Experimental results

composition	refractive index (experimental)
Sr(OH)2(H2O)8 (P4/mmm, in the basal plane)	1.499
CaFeSi2O6 (at 589 nm, hedenbergite, greatest principal value)	1.748
NaCa2Al5Si5O20(H2O)6 (at 589 nm, thomsonite, natural, Old Kilpatrick, near-ideal composition, least principal value)	1.529
Ge20S80 (amorphous, film, at 632.8 nm, after halogen lamp exposure)	2.079
Bi (at 633 nm)	1.6
ThO2 (film, at 600 nm)	1.846
InSb (zincblende, 298 K)	4
KCl (infrared)	1.4567
ZrO2 (film, visible range, packing density about 0.93)	2.01
TiO2 (I41/amd, at 589 nm, anatase, greatest principal value, 293 K)	2.561
C (at 1550 nm, diamond)	2.4
NaErF4 (P-6, hexagonal, in the basal plane)	1.482
SiO2 (amorphous, at 588 nm, synthetic fused silica, Suprasil)	1.4585
(NaAlSiO4)3CaCO3H2O (at 589 nm, cancrinite, natural, 2.74 wt% K2O, in the basal plane)	1.524
(Pb3MgNb2O9)0.20667(PbTiO3)0.38 (at 435.8 nm, in the basal plane, 298 K)	2.828
Mn5Si5O15 (P-1, at 589 nm, vittingeite, least principal value)	1.725